Task: give the experimental result for Be (rounded value).
Answer: melting point 1300 °C

Task: give the experimental result for Nd2S3 (I-43d, γ, Th3P4-defect structure).
Answer: melting point 2010 °C

Q: What melting point has been measured for ZnGa2Se4 (incongruent)?
A: 1130 °C.

Q: What melting point has been measured for NiS2 (vaesite, congruent)?
A: 1020 °C.

Task: give the experimental result for Cr(NO3)3(H2O)7.5.
Answer: melting point 100 °C

Q: What melting point has been measured for Ca12Al14O32S (incongruent, to CaS and liquid)?
A: 1480 °C.

Q: What melting point has been measured for Li0.65Mn0.35Br1.35 (melting minimum of solid solution, composition approximate)?
A: 539 °C.

Task: give the experimental result for Tl3SnCl5.
Answer: melting point 310 °C